Reported measurements

composition & method & elastic constant C44 [GPa] \\
\hline
KH2AsO4 (293 K) & experiment & 12 \\
(NH4)2BeF4 (220 K) & experiment & 9.32 \\
Cd (hexagonal, 293 K) & experiment & 18.5 \\
NaAl11O17 (beta alumina) & experiment & 50 \\
Co (P63/mmc, hcp, 73 K) & experiment & 81.7 \\
NH4Cl (solid) & experiment & 8.3 \\
Si (cubic, 298 K) & experiment & 79.2 \\
InSb (400 K) & experiment & 30.34 \\
In (tetragonal) & experiment & 6.6 \\
MgAl2O4 (Fd-3m, spinel, adiabatic, 298 K) & experiment & 154 \\
Ag0.9866Cd0.0134 (298 K) & experiment & 46.1 \\
Co (P63/mmc, hcp) & experiment & 78.3 \\
Pd (140 K) & experiment & 70.11 \\
RbCl (Fm-3m, NaCl structure, adiabatic, 4.2 K) & experiment & 4.93 \\
Cu (80 K) & experiment & 81 \\
Nb0.661Mo0.339 (Im-3m, bcc, 300 K) & experiment & 36.3 \\
SiO2 (quartz, adiabatic) & experiment & 57.1 \\
MgO (298 K) & experiment & 156.13 \\
Zn (hexagonal, 298 K) & experiment & 39.6 \\
CaF2 (293 K) & experiment & 33.9 \\
LiBr (Fm-3m, rocksalt, low-temperature limit) & experiment & 20.5 \\
Al & experiment & 31.6 \\
InAs (293 K) & experiment & 39.5 \\
V (cubic, 293 K) & experiment & 42.6 \\
BaTiO3 (tetragonal, constant electric field, 298 K) & experiment & 56.2 \\
Cs2SO4 (orthorhombic, 293 K) & experiment & 13.26 \\
HgS (cinnabar) & experiment & 21.4 \\
KI (295.55 K) & experiment & 3.75 \\
Mn2SiO4 (olivine, 298 K) & experiment & 45.3 \\
RbCl (300 K) & experiment & 4.68 \\
Ag0.9683Sn0.0317 (298 K) & experiment & 45.8 \\
Fe (Im-3m, bcc, adiabatic, 300 K) & experiment & 116.6 \\